Laboratory data

ThSi2 (hexagonal, 298 K) by measurement -> standard entropy 82 J/(mol K)
Pt (298 K) by measurement -> standard entropy 42 J/(mol K)
HgCl2 (orthorhombic) by measurement -> standard entropy 144 J/(mol K)
CdI2 (α, 298 K) by measurement -> standard entropy 161 J/(mol K)
ZnTe (cubic, 298 K) by measurement -> standard entropy 78 J/(mol K)
TaF5 (C2/m, monoclinic, 298 K) by measurement -> standard entropy 172 J/(mol K)
FeI2 (298 K) by measurement -> standard entropy 167 J/(mol K)
SiO2 (298 K) by measurement -> standard entropy 41 J/(mol K)
WOF4 (298 K) by measurement -> standard entropy 176 J/(mol K)
SiO2 (coesite, 298 K) by measurement -> standard entropy 41 J/(mol K)